Values from experiment

composition & method & Seebeck coefficient [μV/K] \\
\hline
WC (298 K) & experiment & -16.6 \\